Experimental results

compound, source, saturation magnetostriction [10⁻⁶]
"Co0.5Fe0.5 (along [100], 293 K)", measured, 119
"Fe82Si18 (amorphous, film, rf sputtered on glass, vacuum annealed 250 C for 2 h)", measured, 24.4